In the laboratory, CuBr (at 589 nm, 298 K) shows a refractive index of 2.116.
In the laboratory, GaAs (approximate) shows a refractive index of 3.5.
According to lab measurements, Pb(UO2)2(PO4)2(H2O)4 (at 589 nm, przhevalskite, middle principal value) has a refractive index of 1.749.
In the laboratory, CsBr (at 540 nm) shows a refractive index of 1.69.
In the laboratory, ZnGeP2 (at 3000 nm, along c) shows a refractive index of 3.17.
According to lab measurements, Na2CO3 (at 589 nm, natrite, middle principal value) has a refractive index of 1.535.
According to lab measurements, (NH4)2Fe(SO4)2(H2O)6 (at 589 nm, monoclinic, least principal value, 298 K) has a refractive index of 1.487.
According to lab measurements, PbTe (film, indicative value, depends on deposition) has a refractive index of 5.1.
In the laboratory, Ca2B6O11(H2O)5 (at 589 nm, colemanite, greatest principal value) shows a refractive index of 1.61.
According to lab measurements, MgCl2(H2O)6 (at 589 nm, bischofite) has a refractive index of 1.495.
According to lab measurements, SiO2 (at 589 nm, cristobalite, tetragonal, mean of ordinary and extraordinary) has a refractive index of 1.48.
According to lab measurements, Zn2SiO4 (R-3, at 589 nm, willemite, along c) has a refractive index of 1.723.